Reported measurements

When Ba2YCu4O8 (approximate) is measured, the superconducting temperature is 80 K. When V3Ge (Pm-3n, film, A15, heavily damaged by 2 MeV 4He irradiation to saturation) is measured, the superconducting temperature is 1 K. Researchers measured V3Si (Pm-3n, A15) and found that its superconducting temperature is 17.2 K. Researchers measured NbO (cubic) and found that its superconducting temperature is 1.38 K. Researchers measured YNi2B2C and found that its superconducting temperature is 15.6 K. When TlBa2Ca3Cu4O11 (1234) is measured, the superconducting temperature is 120 K. When Tl0.5Pb0.5Sr2CaCu2O7 (ceramic, 1212, sintered) is measured, the superconducting temperature is 85 K. Researchers measured DyBa2Cu3O7 (oxygen content approximate) and found that its superconducting temperature is 93 K. When YBa2Cu3O7 (ceramic, onset, mean of 7 samples, 134Ba-enriched) is measured, the superconducting temperature is 94.28 K. When Nb (film, 50 nm layer in Nb/Fe/[Si/Mo] heterostructure) is measured, the superconducting temperature is 9.2 K. Researchers measured Nb2CCl2 (MXene, Cl-terminated MXene) and found that its superconducting temperature is 6 K. Researchers measured La3Co4Sn13 (Pm-3n, cP40) and found that its superconducting temperature is 2.8 K. Researchers measured Tl2Ba2Ca2Cu3O10 (I4/mmm, Tl-2223) and found that its superconducting temperature is 121 K. When Bi2Sr2CuO6 (Cccm, Bi-2201) is measured, the superconducting temperature is 10 K. Researchers measured YBa2Cu3O7 (film, 1 um textured polycrystalline film on (100) YSZ, transition width 3 K) and found that its superconducting temperature is 90 K. When Nb (bcc, approximate) is measured, the superconducting temperature is 9 K.